{"formula": "UB4 (293 K)", "source": "measured", "heat capacity [cal/(mol K)]": 17.38}
{"formula": "NaI (298 K)", "source": "measured", "heat capacity [cal/(mol K)]": 12.4}
{"formula": "LaN (293 K)", "source": "measured", "heat capacity [cal/(mol K)]": 11.487}
{"formula": "Ba(OH)2 (298.15 K)", "source": "measured", "heat capacity [cal/(mol K)]": 24.3}
{"formula": "NiS (α, 298 K)", "source": "measured", "heat capacity [cal/(mol K)]": 11.208}
{"formula": "Mn (α, 298 K)", "source": "measured", "heat capacity [cal/(mol K)]": 6.3}
{"formula": "B (298 K)", "source": "measured", "heat capacity [cal/(mol K)]": 2.7}
{"formula": "Tl2Te (298 K)", "source": "measured", "heat capacity [cal/(mol K)]": 18.188}
{"formula": "Th(SO4)2 (273 to 373 K)", "source": "measured", "heat capacity [cal/(mol K)]": 41.2}
{"formula": "Ta2C", "source": "measured", "heat capacity [cal/(mol K)]": 14.6}
{"formula": "Fe2O3 (273 K)", "source": "measured", "heat capacity [cal/(mol K)]": 23.6}
{"formula": "MgCl2 (298 K)", "source": "measured", "heat capacity [cal/(mol K)]": 17.04}
{"formula": "Tm (hcp, 298 K)", "source": "measured", "heat capacity [cal/(mol K)]": 6.46}
{"formula": "Ag (mean over the temperature range, 288 to 373 K)", "source": "measured", "heat capacity [cal/(mol K)]": 6.05}
{"formula": "UO2F2 (298 K)", "source": "measured", "heat capacity [cal/(mol K)]": 24.7}
{"formula": "B4C (298 K)", "source": "measured", "heat capacity [cal/(mol K)]": 12.55}
{"formula": "ZnCl2", "source": "measured", "heat capacity [cal/(mol K)]": 18.6}
{"formula": "Sr (fcc)", "source": "measured", "heat capacity [cal/(mol K)]": 6.3}
{"formula": "Mn3C (293 K)", "source": "measured", "heat capacity [cal/(mol K)]": 23.3}
{"formula": "AlF3 (298 K)", "source": "measured", "heat capacity [cal/(mol K)]": 17.96}
{"formula": "MgSO4(H2O)7 (291 to 319 K)", "source": "measured", "heat capacity [cal/(mol K)]": 89}
{"formula": "FeMoO4 (298 K)", "source": "measured", "heat capacity [cal/(mol K)]": 28.31}
{"formula": "HgCl (298 K)", "source": "measured", "heat capacity [cal/(mol K)]": 12.15}
{"formula": "FeSi2 (β-lebeauite, 298 K)", "source": "measured", "heat capacity [cal/(mol K)]": 15.79}
{"formula": "B2O3 (298 K)", "source": "measured", "heat capacity [cal/(mol K)]": 14.88}
{"formula": "Li2C2", "source": "measured", "heat capacity [cal/(mol K)]": 17}
{"formula": "RbI (298 K)", "source": "measured", "heat capacity [cal/(mol K)]": 12.5}
{"formula": "CuFe2O4 (298 K)", "source": "measured", "heat capacity [cal/(mol K)]": 35.52}
{"formula": "XeF4 (solid, 298.16 K)", "source": "measured", "heat capacity [cal/(mol K)]": 28.334}
{"formula": "BaBr2 (298 K)", "source": "measured", "heat capacity [cal/(mol K)]": 17.81}
{"formula": "Am (298.15 K)", "source": "measured", "heat capacity [cal/(mol K)]": 6.178}
{"formula": "CeC2 (293 K)", "source": "measured", "heat capacity [cal/(mol K)]": 14.53}